Laboratory data

Researchers measured Bi2Se3 (2.1e+19 carriers per cm³, tetradymite-type, n-type, in the basal plane, 300 K) and found that its Seebeck coefficient is -59 μV/K. Researchers measured HoB12 (polycrystal, sintered, 14 to 20% porosity, 300 K) and found that its Seebeck coefficient is -3.3 μV/K. When (NaCl)0.005Sn0.995Se (polycrystal, 4e+19 carriers per cm³, p-type, perpendicular to pressing direction, 810 K) is measured, the Seebeck coefficient is 228.6 μV/K. When Pt (300 K) is measured, the Seebeck coefficient is -5.3 μV/K.